As measured, ZnS (P63mc, at 1064 nm, α, d31) is found to have a second-harmonic coefficient of 6.2 pm/V.

As measured, AgGaSe2 (d36, approximate) is found to have a second-harmonic coefficient of 30 pm/V.

LiNbO3 (at 1064 nm, d15) was studied experimentally, and its second-harmonic coefficient equals -5.44 pm/V.

CdGeAs2 (nonlinear coefficient) was studied experimentally, and its second-harmonic coefficient equals 236 pm/V.

As measured, LiB3O5 (at 1060 nm, d33, 298 K) is found to have a second-harmonic coefficient of 0.04 pm/V.

LiNbO3 (R3c, d33) was studied experimentally, and its second-harmonic coefficient equals -27.4 pm/V.

As measured, LiClO4(H2O)3 (at 1064 nm, hexagonal, d33, magnitude, sign undetermined) is found to have a second-harmonic coefficient of 0.25 pm/V.

As measured, LiNbO3 (R3c, at 1060 nm, d22) is found to have a second-harmonic coefficient of 2.3 pm/V.

As measured, AgGaSe2 (at 10600 nm, tetragonal, d36, 298 K) is found to have a second-harmonic coefficient of 33 pm/V.

As measured, NH4H2AsO4 (d36) is found to have a second-harmonic coefficient of 0.43 pm/V.

BaTiO3 (at 1058 nm, tetragonal, d33) was studied experimentally, and its second-harmonic coefficient equals 6.6 pm/V.

InAs (at 1058 nm, cubic, class -43m, d14) was studied experimentally, and its second-harmonic coefficient equals 364 pm/V.